BaTiO3 (ceramic, poled ceramic, not single crystal) by measurement -> piezoelectric coefficient e15 11 C/m²